Measured properties

Experiment gives PbMoO4 (at 633 nm, in the basal plane) a refractive index of 2.39.

Experiment gives LiNbO3 (R3c, Nd-doped laser crystal, in the basal plane) a refractive index of 2.286.